Measured properties

NaCl (optical ionisation threshold, not thermal depth, for F' centre (two electrons at an anion vacancy)) by measurement -> defect level below the conduction band 1.2 eV
GaP (isoelectronic trap, nearest-neighbour pair, for Zn-O complex) by measurement -> defect level below the conduction band 0.3 eV
Si (acceptor, interstitial Ta, for Ta) by measurement -> defect level below the conduction band 0.22 eV
InP (+/2+ transition of P_In antisite, for P antisite on In site) by measurement -> defect level below the conduction band 0.23 eV
Si (acceptor, for Zn-Cr pair) by measurement -> defect level below the conduction band 0.1 eV
Si (acceptor-like, single vacancy, for vacancy) by measurement -> defect level below the conduction band 0.09 eV
Si (nitrogen-related level, float-zone n-type annealed at 750 C, for N) by measurement -> defect level below the conduction band 0.5 eV
Si (near Si-SiO2 interface, B-implanted and electron-irradiated, for vacancy-oxygen pair (A center)) by measurement -> defect level below the conduction band 0.16 eV
Si (E170' level, for TiH2 complex) by measurement -> defect level below the conduction band 0.37 eV
Si (acceptor, 2-/- transition, approximate, for divacancy) by measurement -> defect level below the conduction band 0.23 eV
Ge (recombination level at dislocations, for dislocation) by measurement -> defect level below the conduction band 0.22 eV
Ge (acceptor, for Pt) by measurement -> defect level below the conduction band 0.12 eV
SrF2 (divalent rare-earth ion, photoionization threshold, for Tm, 300 K) by measurement -> defect level below the conduction band 2.1 eV
Si (donor, for O) by measurement -> defect level below the conduction band 0.16 eV
SiC (F-43m, 3C, donor, C site, for N) by measurement -> defect level below the conduction band 0.05 eV
Si (donor, for Pb) by measurement -> defect level below the conduction band 0.17 eV
Ge (for Pd) by measurement -> defect level below the conduction band 0.23 eV
Si (A center, As-implanted n-type, for vacancy-oxygen pair) by measurement -> defect level below the conduction band 0.19 eV
GaN (Si-related deep trap, for Si) by measurement -> defect level below the conduction band 0.37 eV
Si (for Mn) by measurement -> defect level below the conduction band 0.21 eV
Ge (third acceptor level, Cu3-, for Cu) by measurement -> defect level below the conduction band 0.26 eV
Si (acceptor, upper divacancy level, gamma-irradiated n-type, for divacancy) by measurement -> defect level below the conduction band 0.21 eV
PbS (donor, for Ni) by measurement -> defect level below the conduction band 0.03 eV
SiC (P63mc, 4H, acceptor, V4+/V3+, approximate, for V) by measurement -> defect level below the conduction band 0.97 eV